Measured properties

compound, source, linear thermal expansion coefficient [10⁻⁶/K]
"YVO4 (along a, 300 K)", measured, 1.9
"Au3SrGe (P4/nmm, P4/nmm superstructure of CeMg2Si2 type, in the basal plane)", measured, 21.6
"CuBr (cubic, 298 K)", measured, 20.7
"C (diamond, 500 K)", measured, 2.3
"Ce0.925Sr0.075O1.925 (Fm-3m, fluorite, 298 to 1473 K)", measured, 13.02
Pd (273 to 1073 K), measured, 13.4
"Mg (close-packed hexagonal, 293 to 773 K)", measured, 29.9
"Cs2CuCl4 (powder, along b, 275 K)", measured, 45.1
"Mo (bcc, 273 to 373 K)", measured, 4.8
"Al (commercial purity, 99%+, 293 to 373 K)", measured, 23.6
"Si (nominal value, 300 K)", measured, 2.6
"LiAlSi5O12 (polycrystal, 293 to 873 K)", measured, 0.7
"Nb0.985Re0.015 (provisional smoothed values, annealed, 293 K)", measured, 7.2
PrSi2 (293 to 873 K), measured, 10.9
"C (powder, graphite, natural graphite, along c, 288 to 1073 K)", measured, 27
In0.47Ga0.53As, measured, 5.66